composition, source, refractive index
"K2Ce(NO3)5(H2O)2 (at 400.5 nm, middle principal value)", experimental, 1.6
"BaAl3(PO4)2(OH)5(H2O) (at 589 nm, gorceixite, in the basal plane)", experimental, 1.6
"Fe3Al2(SiO4)3 (Ia-3d, at 589 nm, almandine (garnet))", experimental, 1.8
"MgCa(SiO3)2 (at 589 nm, middle principal value)", experimental, 1.7